Measured properties

In the laboratory, IrF5 (RhF5 type) shows a unit cell of a = 12.25 Å, b = 10 Å, c = 5.4 Å.
In the laboratory, Pb2Sr2YCu3O8 shows a unit cell of a = 5.4 Å, b = 5.43 Å, c = 15.74 Å.
According to lab measurements, Mg0.29Mn2O4(H2O)1.7 (powder, birnessite, subcell) has a unit cell of a = 5.05 Å, b = 2.85 Å, c = 7.05 Å.
According to lab measurements, ZnO (P63mc, wurtzite, natural zincite, 298 K) has a unit cell of a = 3.25 Å, c = 5.21 Å.
According to lab measurements, Ru2FeSn (Heusler, 298 K) has a unit cell of a = 6.2 Å.
According to lab measurements, Rb (bcc, 100 K) has a unit cell of a = 5.63 Å.
According to lab measurements, Pu2C3 (body-centred cubic, C-poor composition) has a unit cell of a = 8.13 Å.
According to lab measurements, Li3Bi (cubic) has a unit cell of a = 6.71 Å.